Laboratory data

V(Cr(CN)6)0.86(H2O)2.8 (amorphous) | measured | magnetic order ferrimagnetic
GdCrO3 (orthorhombic) | measured | magnetic order antiferromagnetic
MnO | measured | magnetic order antiferromagnetic
HoPdSn (Pnma, TiNiSi type) | measured | magnetic order antiferromagnetic
Fe7Se8 (hexagonal) | measured | magnetic order ferrimagnetic
TmCu2Ge2 | measured | magnetic order antiferromagnetic
CaCu3Fe2Nb2O12 (perovskite) | measured | magnetic order ferrimagnetic
GdRu2 (P63/mmc, C14 Laves) | measured | magnetic order ferromagnetic
La0.95Sr0.05MnO3 | measured | magnetic order antiferromagnetic
Pr0.333Sr0.667FeO3 (perovskite) | measured | magnetic order antiferromagnetic
UN (Fm-3m, rock-salt, type-I, spins along [001]) | measured | magnetic order antiferromagnetic
CuFeO2 (R-3m, delafossite, collinear four-sublattice up-up-down-down ground state below 11 K, zero field) | measured | magnetic order antiferromagnetic
Er0.5Dy0.5 (basal plane helix) | measured | magnetic order antiferromagnetic
Mn3Sn (P63/mmc, hexagonal, noncollinear) | measured | magnetic order antiferromagnetic
CrSBr (exfoliated 9-layer flake) | measured | magnetic order antiferromagnetic
Fe0.686Ni0.314 (fcc) | measured | magnetic order ferromagnetic